- Dy (hexagonal, 293 K): thermal conductivity (experimental) 10 W/(m K)
- Nb (273 K): thermal conductivity (experimental) 51 W/(m K)
- SiO2 (quartz, along c, 473 K): thermal conductivity (experimental) 6.3 W/(m K)
- Sm2YbTaO7 (ceramic, mean over range, 293 to 1473 K): thermal conductivity (experimental) 0.45 W/(m K)
- Cu (673 K): thermal conductivity (experimental) 379 W/(m K)
- NaCo2O4 (polycrystal, lattice part, 298 K): thermal conductivity (experimental) 4 W/(m K)
- ZnGeAs2 (I-42d, chalcopyrite, 300 K): thermal conductivity (experimental) 11 W/(m K)
- Zr0.5Hf0.5NiSn0.98Bi0.02 (F-43m, half-Heusler, 298 K): thermal conductivity (experimental) 7.4 W/(m K)